Experimental results

compound, source, melting point [°C]
Na3Pb2(SO4)3Cl (incongruent), measured, 701
"Sc (P63/mmc, A3)", measured, 1538
Na2ThCl6, measured, 435
AgGe2P3 (tetragonal), measured, 742
"CaAl12O19 (P63/mmc, magnetoplumbite type)", measured, 1830
HgBr2, measured, 237
Tl3ZnCl5, measured, 344
"Re3B (orthorhombic, approximate)", measured, 2150
"Ni (Fm-3m, fcc)", measured, 1455
AlCl3 (under own vapour pressure above 1 atm), measured, 192.4
HfB (orthorhombic), measured, 2100
"Mg17Al12 (I-43m, α-Mn type (A12))", measured, 450